When MgAl2O4 (Fd-3m, spinel, natural ordered spinel, isothermal, from adiabatic modulus, 488 K) is measured, the bulk modulus is 201 GPa.
When CsI (powder, isothermal) is measured, the bulk modulus is 13 GPa.
When Pt (face-centered cubic) is measured, the bulk modulus is 278 GPa.
Researchers measured K2SnBr6 and found that its bulk modulus is 12 GPa.
Researchers measured W (Im-3m, bcc) and found that its bulk modulus is 323 GPa.
Researchers measured RbF (Fm-3m, NaCl structure) and found that its bulk modulus is 27 GPa.
Researchers measured V (Im-3m, bcc, 298 K) and found that its bulk modulus is 157 GPa.
When RbBr (Fm-3m, rocksalt, isothermal, from compiled compressibilities, 298 K) is measured, the bulk modulus is 13 GPa.
Researchers measured KAlSi3O8 (hollandite-I (liebermannite), K' = 4, 298 K) and found that its bulk modulus is 183 GPa.
When Ti (300 K) is measured, the bulk modulus is 105 GPa.
When Mn (293 K) is measured, the bulk modulus is 118 GPa.
Researchers measured Zr (polycrystal, crystal bar) and found that its bulk modulus is 91 GPa.